When Li2CO3 (298 K) is measured, the standard entropy is 90.49 J/(mol K).